- AgNCS (for C-S): bond length (experimental) 1.636 Å
- HfNi0.36S2 (C2/m, for Hf-S): bond length (experimental) 2.55 Å
- HSO3F (P212121, shortest S-O, to O3, for S-O, 123 K): bond length (experimental) 1.412 Å
- Fe3(SO4)4(H2O)14 (P-1, roemerite, S(1)-O(1), for S-O): bond length (experimental) 1.501 Å
- FeNb3Se10 (P21/m, shortest at Nb I trigonal prismatic site, for Nb-Se): bond length (experimental) 2.628 Å
- Ba2TiSi2O8 (fresnoite, 4 longer bonds of TiO5 square pyramid, for Ti-O): bond length (experimental) 2 Å
- As (α, grey, rhombohedral, within layer, for As-As): bond length (experimental) 2.517 Å
- CdS (from lattice constant, for Cd-S): bond length (experimental) 2.52 Å
- ZnO (film, single bond along threefold axis, for Zn-O, along c): bond length (experimental) 1.99 Å
- Zr6CoAl2 (P-62m, powder, β1-K2UF6 type, for Co-Zr): bond length (experimental) 2.56 Å
- UO2(NO3)2(H2O)6 (water H2O(9), second H, for O-H): bond length (experimental) 0.872 Å
- K2S (for K-S): bond length (experimental) 3.2 Å
- Mg2Al4Si5O18 (Cccm, cordierite, mean over T2-3 tetrahedral site, for Si-O): bond length (experimental) 1.617 Å
- Ba0.27Sr0.75Nb2O5.78 (P4bm, tetragonal tungsten bronze, shortest Nb(2)-O(5a) distance, for Nb-O, 298 K): bond length (experimental) 1.88 Å
- KIO2F2 (for K-F): bond length (experimental) 2.63 Å
- InN (P63mc, wurtzite, mean of 4 bonds, for In-N): bond length (experimental) 2.15 Å
- Eu(OH)3 (for Eu-O): bond length (experimental) 2.428 Å
- Ag0.93Cu1.07S (stromeyerite, shortest of three Cu-S distances, for Cu-S): bond length (experimental) 2.26 Å
- Ca6GaN5 (P63/mcm, for Ga-N): bond length (experimental) 1.95 Å
- Pb3O4 (P42/mbc, powder, minium, tetragonal, Pb(IV) site, shortest, for Pb-O, 298 K): bond length (experimental) 2.13 Å
- HfFe6Ge6 (P6/mmm, Mn4Fe3Ge6 type, for Fe-Fe): bond length (experimental) 2.53 Å
- Co9S8 (pentlandite, metal-metal distance within tetrahedral cluster, for Co-Co): bond length (experimental) 2.505 Å
- SrSO4 (Pnma, celestite, mean of 10 distances, for Sr-O): bond length (experimental) 2.745 Å
- Ho20Ru4I28 (P-43m, shortest of several Ho-I distances, for Ho-I, 293 K): bond length (experimental) 3.1344 Å
- SnCl2 (shortest of three; two others at 2.78 A, for Sn-Cl): bond length (experimental) 2.66 Å
- CuClLaNb2O7 (Pbam, orthorhombic 2a x 2b x c superstructure, shortest of four Cu-Cl distances, for Cu-Cl): bond length (experimental) 2.386 Å
- UBC (UBC type (oC12), for U-C): bond length (experimental) 2.35 Å
- Na2Pd(CN)4(H2O)3 (ion 1, C4-N4, uncorrected for thermal motion, for C-N): bond length (experimental) 1.13 Å
- Zr (P63/mmc, A3 (hcp), shorter of two near-neighbour distances, for Zr-Zr, 298 K): bond length (experimental) 3.179 Å
- CuCl (F-43m, zincblende, for Cu-Cl, 298 K): bond length (experimental) 2.34 Å
- YBa2Cu3O7 (chain Cu to O in Ba-O plane, for Cu-O, along c): bond length (experimental) 1.85 Å
- IrAs3 (Im-3, skutterudite, for Ir-As): bond length (experimental) 2.441 Å